Measured properties

As measured, Sc13C10 (cubic) is found to have a unit cell of a = 8.53 Å.